Laboratory data

AlB2 (P6/mmm, AlB2 type, hP3, for Al-Al) | measured | bond length 3.01 Å
HgBr2 (Cmc21, for Hg-Br) | measured | bond length 2.48 Å
Se (γ, hP3, for Se-Se, 298 K) | measured | bond length 2.374 Å
BN (monolayer, 1H, for B-N) | measured | bond length 1.44 Å
CdS (P63mc, wurtzite, single bond along c, for Cd-S, along c) | measured | bond length 2.52 Å
CoI2 (CdX2 type (layered), for Co-I) | measured | bond length 2.83 Å
WO2 (for W-O) | measured | bond length 2 Å
MgF2 (rutile type, the other two bonds of the octahedron, for Mg-F) | measured | bond length 1.984 Å
BeO (bromellite, mean over BeO4 tetrahedron, for Be-O) | measured | bond length 1.636 Å
Ni66Y33 (amorphous, longer of two subshells, for Ni-Ni) | measured | bond length 2.55 Å
Ar (Fm-3m, fcc, low temperature, for Ar-Ar) | measured | bond length 3.76 Å
RhSb3 (Im-3, skutterudite, shorter edge of pnicogen ring, for Sb-Sb) | measured | bond length 2.807 Å
Fe2(PO4)Cl (mean over PO4 tetrahedra, for P-O) | measured | bond length 1.536 Å
CuClLaNb2O7 (orthorhombic layered perovskite, second shortest of four unequal Cu-Cl distances, for Cu-Cl) | measured | bond length 2.39 Å
TiCu3 (β, oP8, for Ti-Cu) | measured | bond length 2.58 Å
Xe (Fm-3m, cubic closest-packed, for Xe-Xe) | measured | bond length 4.41 Å